formula	core-level binding energy (experimental) [eV]
USb3O10 (3d3/2, for Sb)	540.2